U (298 K) was studied experimentally, and its heat capacity equals 28 J/(mol K). CoO (from 298-1800 K data, 298.15 K) was studied experimentally, and its heat capacity equals 53 J/(mol K). NH4Al(SO4)2(H2O)12 was studied experimentally, and its heat capacity equals 773 J/(mol K). ZnS (α (hexagonal)) was studied experimentally, and its heat capacity equals 46 J/(mol K). ThO2 (mean over 0-100 C, 273 to 373 K) was studied experimentally, and its heat capacity equals 61 J/(mol K). Hf (mean over 0-100 C, 273 to 373 K) was studied experimentally, and its heat capacity equals 26 J/(mol K). As measured, Si3N4 (ceramic, pressureless sintered, 298 K) is found to have a heat capacity of 111 J/(mol K). CaC2 (298 K) was studied experimentally, and its heat capacity equals 63 J/(mol K). As measured, FeS2 (Pa-3, pyrite, 298 K) is found to have a heat capacity of 62 J/(mol K). MoO2 (298 K) was studied experimentally, and its heat capacity equals 56 J/(mol K). Dy (298.15 K) was studied experimentally, and its heat capacity equals 28 J/(mol K). As2S3 (amorphous, 300 K) was studied experimentally, and its heat capacity equals 113 J/(mol K). Cu (labelled c_v) was studied experimentally, and its heat capacity equals 24 J/(mol K). Mg was studied experimentally, and its heat capacity equals 25 J/(mol K). As measured, CaUO4 (300 K) is found to have a heat capacity of 130 J/(mol K). As measured, Cu2GeS3 (300 K) is found to have a heat capacity of 151 J/(mol K). Fe2O3 (273 K) was studied experimentally, and its heat capacity equals 99 J/(mol K). Co (288 K) was studied experimentally, and its heat capacity equals 26 J/(mol K). N2O5 (solid, 298 K) was studied experimentally, and its heat capacity equals 143 J/(mol K). KNO3 (Pnma, orthorhombic, 298 K) was studied experimentally, and its heat capacity equals 96 J/(mol K). Y2O3 (cubic) was studied experimentally, and its heat capacity equals 103 J/(mol K). As measured, MgAl2O4 (Fd-3m, spinel, mean over range, 288 to 320 K) is found to have a heat capacity of 116 J/(mol K). GaTe (C2/m, 298 K) was studied experimentally, and its heat capacity equals 49 J/(mol K). As measured, Be (polycrystal, grade O-30, 298 K) is found to have a heat capacity of 17 J/(mol K).